SnO (tetragonal layered, blue-black, for Sn-O) by measurement -> bond length 2.21 Å
Rh3Te2 (shortest of several distances, for Rh-Rh) by measurement -> bond length 2.82 Å
MnB4 (C2/m, for Mn-B) by measurement -> bond length 2.062 Å
K2PbCu(NO2)6 (six equal Cu-N distances, for Cu-N) by measurement -> bond length 2.11 Å
Ag5Pb2O6 (P-31m, for Pb-O) by measurement -> bond length 2.219 Å
RbAmO2CO3 (KPuO2CO3 type, mean over 12 oxygen neighbours, for Rb-O) by measurement -> bond length 3.06 Å
Na3NpF8 (for Np-F) by measurement -> bond length 2.19 Å
Fe (for Fe-Fe) by measurement -> bond length 2.47 Å
In2Se3 (β', rhombohedral 15-layer, octahedral In, high-temperature form, for In-Se) by measurement -> bond length 2.87 Å
GdCo2Si2 (I4/mmm, ThCr2Si2 type, for Co-Si) by measurement -> bond length 2.294 Å
ZrO2 (monoclinic, bond Ic of ZrO7 polyhedron, for Zr-O) by measurement -> bond length 2.051 Å
Ti (Im-3m, β (bcc, W type), phase stable above 1173 K, for Ti-Ti) by measurement -> bond length 2.86 Å
V4O7 (Magnéli, insulating phase, V4-V4 sites, insulating phase, for V-V, 120 K) by measurement -> bond length 3.03 Å
AuTe2Cl (Cmcm, orthorhombic, for Au-Te) by measurement -> bond length 2.67 Å
S (orthorhombic (rhombic), within S8 ring molecules, for S-S) by measurement -> bond length 2.06 Å
KAlSiO4 (kalsilite, mean over SiO4 tetrahedron, for Si-O) by measurement -> bond length 1.609 Å
YBa2Cu3O6 (P4/mmm, powder, tetragonal, Cu2-O2 in-plane bond, for Cu-O, 296 K) by measurement -> bond length 1.942 Å
Cu16Fe4.3Zn1.7Sn4S24 (I222, stannoidite, metal-metal contact, interstitial Cu to Cu in adjacent layers, for Cu-Cu) by measurement -> bond length 2.7 Å
K2Co(NCS)4(H2O)3 (P21212, for Co-N) by measurement -> bond length 1.96 Å
Ge (approximate, for Ge-Ge) by measurement -> bond length 2.44 Å
Pu (δ, fcc, for Pu-Pu, 586 K) by measurement -> bond length 3.279 Å
HIO3 (α, for O-H) by measurement -> bond length 0.99 Å
Fe (bcc, for Fe-Fe, 298 K) by measurement -> bond length 2.48 Å
SrCuO2 (Cmcm, for Cu-O) by measurement -> bond length 1.89 Å